{"formula": "MnO", "source": "measured", "cohesive energy [kJ/mol]": 917}
{"formula": "Tl (standard enthalpy of atomisation at 298 K, 298 K)", "source": "measured", "cohesive energy [kJ/mol]": 182}
{"formula": "Ba (enthalpy of formation of gaseous atoms at 298 K, 298 K)", "source": "measured", "cohesive energy [kJ/mol]": 176}
{"formula": "Te (hexagonal, atomisation enthalpy at 298 K, 298 K)", "source": "measured", "cohesive energy [kJ/mol]": 199}
{"formula": "Ga (enthalpy of atomisation)", "source": "measured", "cohesive energy [kJ/mol]": 277}
{"formula": "Nb (standard enthalpy of atomisation at 298 K, 298 K)", "source": "measured", "cohesive energy [kJ/mol]": 721}
{"formula": "Sr (standard enthalpy of atomisation)", "source": "measured", "cohesive energy [kJ/mol]": 161}
{"formula": "Ne (Fm-3m, fcc)", "source": "measured", "cohesive energy [kJ/mol]": 1.9}
{"formula": "Zn (standard enthalpy of atomisation)", "source": "measured", "cohesive energy [kJ/mol]": 130.7}
{"formula": "Pd (atomisation enthalpy)", "source": "measured", "cohesive energy [kJ/mol]": 378}
{"formula": "Tb (atomisation enthalpy at 298 K, 298 K)", "source": "measured", "cohesive energy [kJ/mol]": 389}
{"formula": "Be (molar sublimation enthalpy)", "source": "measured", "cohesive energy [kJ/mol]": 324.4}
{"formula": "Sr (standard enthalpy of sublimation, not 0 K)", "source": "measured", "cohesive energy [kJ/mol]": 163.6}
{"formula": "Ge (enthalpy of atomization of the standard state, 298 K)", "source": "measured", "cohesive energy [kJ/mol]": 372}
{"formula": "Ge (sublimation enthalpy at 298 K, 298 K)", "source": "measured", "cohesive energy [kJ/mol]": 383.8}
{"formula": "Re (standard atomization enthalpy)", "source": "measured", "cohesive energy [kJ/mol]": 791}
{"formula": "Sc (enthalpy of formation of monatomic gas)", "source": "measured", "cohesive energy [kJ/mol]": 376}
{"formula": "Au (sublimation energy)", "source": "measured", "cohesive energy [kJ/mol]": 385}
{"formula": "B (standard enthalpy of atomisation, not 0 K, 298 K)", "source": "measured", "cohesive energy [kJ/mol]": 560}
{"formula": "Zr (standard enthalpy of atomisation at 298 K, 298 K)", "source": "measured", "cohesive energy [kJ/mol]": 609}
{"formula": "Cu (Fm-3m, fcc, heat of atomization)", "source": "measured", "cohesive energy [kJ/mol]": 339}
{"formula": "W (atomization enthalpy at 0 K, 0 K)", "source": "measured", "cohesive energy [kJ/mol]": 848}
{"formula": "Eu (bcc)", "source": "measured", "cohesive energy [kJ/mol]": 179}
{"formula": "Hf (atomisation enthalpy)", "source": "measured", "cohesive energy [kJ/mol]": 607}